Another example is disilver telluride, with an energy gap of 0.06 eV.

AgIn2 has an energy gap of 0 eV. It is a metal.